Experimental results

[experimental] TlGaS2 (along [100], 293 K): longitudinal speed of sound = 3 km/s
[experimental] Re (along c, 293 K): longitudinal speed of sound = 5.92 km/s
[experimental] Sn (bulk (plate) velocity): longitudinal speed of sound = 3.32 km/s
[experimental] Ca3Cr2(SiO4)3 (Ia-3d, uvarovite (garnet)): longitudinal speed of sound = 8.6 km/s
[experimental] (Mn0.06Fe0.74Mg0.13Ca0.07)3Al2Si3O12 (Ia-3d, garnet, along [110]): longitudinal speed of sound = 8.24 km/s
[experimental] As12Se55Ge33 (amorphous): longitudinal speed of sound = 2.52 km/s
[experimental] Na0.47Ca0.53Al1.53Si2.47O8 (labradorite, along [100]): longitudinal speed of sound = 6.06 km/s
[experimental] KI (Fm-3m, rock salt, Hill average of single-crystal constants, 298 K): longitudinal speed of sound = 2.54 km/s
[experimental] ZnO (P63mc, polycrystal, ZnO structure): longitudinal speed of sound = 5.94 km/s
[experimental] InP (F-43m, zincblende, derived from measured stiffnesses and density, along [111], 300 K): longitudinal speed of sound = 5.23 km/s
[experimental] Pb0.71Sn0.29Te (Fm-3m, NaCl type, along [110], 298 K): longitudinal speed of sound = 2.93 km/s
[experimental] NaAl11O17 (β-alumina, 1 GHz, low temperature, in the basal plane): longitudinal speed of sound = 10.4 km/s
[experimental] Mg2SiO4 (Pnma, olivine, Hill average of single-crystal constants, 298 K): longitudinal speed of sound = 8.581 km/s
[experimental] SiC (ceramic, pressureless sintered Regular Hexoloy, residual porosity, density 3.152 g/cm3): longitudinal speed of sound = 12.03 km/s
[experimental] SiO2 (quartz): longitudinal speed of sound = 6.03 km/s
[experimental] Mg0.8Fe0.2SiO3 (bronzite (orthopyroxene), along [010]): longitudinal speed of sound = 6.918 km/s